Reported measurements

BaF2 | lab-measured | Young's modulus 65 GPa
Si | lab-measured | Young's modulus 170 GPa